Silver monochloride exhibits a band gap of around 3.2 eV.

Another example is thallium(I) chloride (TlCl), with a band gap of 3.2 eV.